Measured properties

formula & method & unit cell \\
\hline
Nb0.474Zr0.511W0.015 (bcc, quenched; composition converted from wt.% analysis) & experiment & a = 3.413 Å \\
Te3Cl2 & experiment & a = 10.136 Å, b = 8.635 Å, c = 7.039 Å \\